Experiments find that Zn0.9Mg0.1O (film, RF-sputtered, 100 nm thick) has a band gap of 3.45 eV.

Experiment gives Al4SiO8 (mullite, 2:1-mullite) a band gap of 7.7 eV.

Experiments find that SnSe (orthorhombic distorted rocksalt) has a band gap of 0.9 eV.

Experiment gives ZnTe (direct) a band gap of 2.39 eV.

Experiments find that Bi2S3 has a band gap of 1.52 eV.

Experiment gives GaP (77 K) a band gap of 2.34 eV.

Experiment gives CdS (P63mc, wurtzite, direct, 80 K) a band gap of 2.57 eV.

Experiments find that CuSeO3 has a band gap of 3.9 eV.